formula, source, shear modulus [GPa]
"CaO (lime, Hill average from single-crystal moduli, 298 K)", measured, 80.59
"CaO (Fm-3m, lime, Hill average from single-crystal moduli, 298 K)", measured, 80.59
Mg (polycrystal), measured, 17.72
Mn, measured, 77